Laboratory data

ZrO2 by measurement -> melting point 2980 K